Tl2S (298.15 K) | lab-measured | heat capacity 19.19 cal/(mol K)
Ni (99.98% pure, 300 K) | lab-measured | heat capacity 6.28 cal/(mol K)
Ta2C | lab-measured | heat capacity 14.6 cal/(mol K)
Sb | lab-measured | heat capacity 6.38 cal/(mol K)
Al (298 K) | lab-measured | heat capacity 5.7 cal/(mol K)
NbC0.5 (β-Nb2C, 298.15 K) | lab-measured | heat capacity 7.59 cal/(mol K)
MgSO4 (298 K) | lab-measured | heat capacity 23.05 cal/(mol K)
YCl3 (298 K) | lab-measured | heat capacity 22 cal/(mol K)
TiB2 (298 K) | lab-measured | heat capacity 10.551 cal/(mol K)
Co (298 K) | lab-measured | heat capacity 6.1 cal/(mol K)
K2SO4 (298 K) | lab-measured | heat capacity 31.1 cal/(mol K)
SeCl4 (298 K) | lab-measured | heat capacity 32 cal/(mol K)